Reported measurements

By experiment, one obtains for Se (monoclinic, metastable phase) a melting point of 413 K.
By experiment, one obtains for PdS2 a melting point of 1245 K.
By experiment, one obtains for B2O3 a melting point of 720 K.
Measurements on CO (solid, freezing temperature at 1 atm) yield a melting point of 68.09 K.
By experiment, one obtains for Mo2B5 (rhombohedral-hexagonal, incongruent, peritectic) a melting point of 2414 K.
Measurements on HgIn2Te4 (I-4, defect chalcopyrite) yield a melting point of 980 K.
By experiment, one obtains for CrB2 (hexagonal) a melting point of 2422 K.
Measurements on PbTe (approximate value) yield a melting point of 1200 K.
By experiment, one obtains for Ar (solid) a melting point of 84.1 K.
Measurements on HCl (Fm-3m, cubic Fm3m) yield a melting point of 159 K.
Measurements on SnSe (orthorhombic) yield a melting point of 1134 K.
Measurements on K3NdI6 yield a melting point of 804 K.
Measurements on PbCl4 yield a melting point of 260 K.